Measurements on Gd3Sc2Al3O12 yield a density of 5.822 g/cm³.
By experiment, one obtains for As (α (grey, metallic), rhombohedral, 298 K) a density of 5.778 g/cm³.
Measurements on KCaMgAl5Si13O36(H2O)15 (P-6m2, offretite, calculated from X-ray cell) yield a density of 2.09 g/cm³.
Measurements on Cu1.10Pt0.83Pd0.14Bi0.97S2.96 (P212121, lisiguangite) yield a density of 7.42 g/cm³.
Measurements on ThSiO4 (thorite) yield a density of 6.7 g/cm³.
By experiment, one obtains for Ag8SiTe6 (γ, cubic, calculated from lattice parameter, 298 K) a density of 7.21 g/cm³.
Measurements on Pb5(VO4)3Cl (vanadinite, specific gravity) yield a density of 6.88 g/cm³.
By experiment, one obtains for LiTaO3 (R3c, near-stoichiometric composition) a density of 7.458 g/cm³.
By experiment, one obtains for Na2HPO4(H2O)7 (approximate value) a density of 1.7 g/cm³.
Measurements on Dy (P63/mmc, hcp) yield a density of 8.551 g/cm³.
Measurements on ScB2C2 (Pbam, from unit cell) yield a density of 3.35 g/cm³.
Measurements on FeP4 (P21/c, monoclinic, 298 K) yield a density of 4.13 g/cm³.
By experiment, one obtains for Ca2SiO4(H2O) (hillebrandite) a density of 2.69 g/cm³.
Measurements on Ni15Pt60P25 (amorphous) yield a density of 15.71 g/cm³.
By experiment, one obtains for Fe1.08Zn0.47Mg0.20Mn0.25(SO4)2(OH)(H2O)7 (P21/c, botryogen) a density of 2.19 g/cm³.
By experiment, one obtains for K (100 K) a density of 0.894 g/cm³.